[experimental] Zn (hexagonal, in the basal plane, 298 K): linear thermal expansion coefficient = 14 10⁻⁶/K
[experimental] La2NiO4 (mean value, 348 to 1173 K): linear thermal expansion coefficient = 14 10⁻⁶/K
[experimental] SiC (ceramic, DSSiC grade, 293 to 1273 K): linear thermal expansion coefficient = 4.4 10⁻⁶/K
[experimental] Ni (commercially pure, 293 K): linear thermal expansion coefficient = 13 10⁻⁶/K